{"formula": "BeI2 (298.15 K)", "source": "experimental", "formation enthalpy [kJ/mol]": -192}
{"formula": "K2Al2Si4O12 (298 K)", "source": "experimental", "formation enthalpy [kJ/mol]": -6070}
{"formula": "LiWF6", "source": "experimental", "formation enthalpy [kJ/mol]": -2220}
{"formula": "Pr2O3 (P-3m1, A-type (hexagonal), 298.15 K)", "source": "experimental", "formation enthalpy [kJ/mol]": -1820}
{"formula": "BaI2(H2O)2 (orthorhombic)", "source": "experimental", "formation enthalpy [kJ/mol]": -1220}
{"formula": "ThOI2 (298 K)", "source": "experimental", "formation enthalpy [kJ/mol]": -997}
{"formula": "KSCN (298 K)", "source": "experimental", "formation enthalpy [kJ/mol]": -200}
{"formula": "CuO (298 K)", "source": "experimental", "formation enthalpy [kJ/mol]": -156}
{"formula": "Mg7Si2O8(OH)6 (phase A, 298 K)", "source": "experimental", "formation enthalpy [kJ/mol]": -6940}
{"formula": "SrSO4 (orthorhombic)", "source": "experimental", "formation enthalpy [kJ/mol]": -1470}
{"formula": "WO2.72", "source": "experimental", "formation enthalpy [kJ/mol]": -781}
{"formula": "CoSi (298 K)", "source": "experimental", "formation enthalpy [kJ/mol]": -96}
{"formula": "MgF2 (298 K)", "source": "experimental", "formation enthalpy [kJ/mol]": -1120}
{"formula": "Ca(OH)2 (P-3m1, portlandite, 298 K)", "source": "experimental", "formation enthalpy [kJ/mol]": -986}
{"formula": "K2SeO4 (orthorhombic)", "source": "experimental", "formation enthalpy [kJ/mol]": -1120}
{"formula": "SiO2 (β-cristobalite, 298 K)", "source": "experimental", "formation enthalpy [kJ/mol]": -905}
{"formula": "CdGa2O4 (cubic, 298 K)", "source": "experimental", "formation enthalpy [kJ/mol]": -1360}
{"formula": "Cd(NO3)2(H2O)4 (298 K)", "source": "experimental", "formation enthalpy [kJ/mol]": -1650}
{"formula": "BeSO4(H2O) (298 K)", "source": "experimental", "formation enthalpy [kJ/mol]": -1520}
{"formula": "Th3N4 (hexagonal, 298 K)", "source": "experimental", "formation enthalpy [kJ/mol]": -1310}
{"formula": "Ga4S5 (298 K)", "source": "experimental", "formation enthalpy [kJ/mol]": -986}
{"formula": "CdCl2", "source": "experimental", "formation enthalpy [kJ/mol]": -392}
{"formula": "BaAl2O4 (298 K)", "source": "experimental", "formation enthalpy [kJ/mol]": -2330}
{"formula": "RhO (298 K)", "source": "experimental", "formation enthalpy [kJ/mol]": -94}
{"formula": "Rb2SeO3 (powder, 298.15 K)", "source": "experimental", "formation enthalpy [kJ/mol]": -973}
{"formula": "ReBr3 (monoclinic, 298 K)", "source": "experimental", "formation enthalpy [kJ/mol]": -176}
{"formula": "CdSe (α, 298.15 K)", "source": "experimental", "formation enthalpy [kJ/mol]": -143}
{"formula": "K2O2 (orthorhombic, 298 K)", "source": "experimental", "formation enthalpy [kJ/mol]": -496}
{"formula": "Pb3O2(CO3) (298 K)", "source": "experimental", "formation enthalpy [kJ/mol]": -1140}
{"formula": "GeO (298 K)", "source": "experimental", "formation enthalpy [kJ/mol]": -262}
{"formula": "BeCl2 (298 K)", "source": "experimental", "formation enthalpy [kJ/mol]": -471}
{"formula": "CsI (298 K)", "source": "experimental", "formation enthalpy [kJ/mol]": -347}